Measured properties

- HoFeO3 (Pnma, for Fe, 43 K): ordered moment (measured) 4.6 μB
- NpSb (for Np): ordered moment (measured) 2.5 μB
- Y2Fe14B (P42/mnm, 4c site, for Fe, 20 K): ordered moment (measured) 2.44 μB
- FeOHSO4 (Pnma, powder, for Fe, 4.2 K): ordered moment (measured) 4.55 μB
- UGa3 (Pm-3m, Cu3Au type, for U, 27 K): ordered moment (measured) 0.95 μB
- UPt3 (approximate saturation moment, for U): ordered moment (measured) 0.02 μB
- PrBa2Cu3O6.3 (powder, saturation, for Pr): ordered moment (measured) 1.7 μB
- La0.5Ca0.5MnO3 (Pnma, arrested ferromagnetic phase, cooled in 7 T, warmed in 3 T, for Mn, 100 K): ordered moment (measured) 3.83 μB
- MnFeF5(H2O)2 (powder, Mn2+, for Mn, 1.5 K): ordered moment (measured) 4.93 μB
- Fe0.03Pd0.97 (disordered fcc, for Fe): ordered moment (measured) 3 μB
- UOSe (P4/nmm, PbFCl type, for U, along c, 4.2 K): ordered moment (measured) 2.21 μB
- MnNi (ordered f.c. tetragonal, c/a < 1, for Mn): ordered moment (measured) 4 μB
- UBi2 (P4/nmm, Cu2Sb type, for U): ordered moment (measured) 2.1 μB
- FePd3 (Fm-3m, disordered fcc, atomically disordered, for Pd): ordered moment (measured) 0.34 μB
- Nd2Fe11.96Si2.04B (P42/mnm, 16k1 site, for Fe, 8 K): ordered moment (measured) 1.7 μB
- Cr0.9955V0.0045 (average moment per atom, spin density wave, for Cr, 77 K): ordered moment (measured) 0.36 μB
- CeMg (Pm-3m, CsCl type, for Ce, 4.2 K): ordered moment (measured) 1.85 μB
- MnAs (P63/mmc, powder, NiAs type, magnetic form factor extrapolated to zero scattering vector, for Mn, 293 K): ordered moment (measured) 2.7 μB
- BiCoO3 (tetragonal, for Co): ordered moment (measured) 3.24 μB
- Ni3Co (for Co): ordered moment (measured) 1.9 μB
- UAs (Fm-3m, NaCl type, low-temperature f1A magnetic phase, for U): ordered moment (measured) 2.2 μB
- Er (P63/mmc, hcp, for Er): ordered moment (measured) 9 μB
- DyCrO4 (I41/a, powder, scheelite, for Cr, in the basal plane, 1.2 K): ordered moment (measured) 0.99 μB
- MnS (β, hexagonal, for Mn, along [001]): ordered moment (measured) 5 μB